Researchers measured Au (at 546 nm, gold, native gold mineral) and found that its reflectance is 71.5 %.